Values from experiment

| formula | static permittivity, experimental |
|---|---|
| LaMgAl11O19 (ceramic, at 7 GHz) | 14 |
| AlP (F-43m, zincblende, 298 K) | 9.8 |
| Al2O3 (ceramic, sintered substrate) | 9.4 |
| BaNd2Ti4O12 (ceramic, at 1 MHz) | 92 |
| Si3N4 (amorphous, film, PECVD silicon nitride from SiH4 and NH3, nominal composition SixNy) | 6.8 |
| CaCO3 (aragonite, at 400 MHz, along a) | 9.8 |
| K0.5Na0.5NbO3 (ceramic, perovskite, 2 mol% Ba-doped with 0.5 mol% MnO added) | 471 |
| S (sublimed, at 0.1-1 kHz, 298 K) | 3.69 |